compound, source, heat of fusion [kJ/mol]
SiI4 (SnI4 type), lab-measured, 20
Bi2Se3 (selected average of three measurements), lab-measured, 81.6
Li2B4O7, lab-measured, 110
Zn, lab-measured, 7.068
Yb, lab-measured, 7.67
"Gd (Im-3m, bcc)", lab-measured, 10
Pt, lab-measured, 21.76
Na2B4O7, lab-measured, 81.1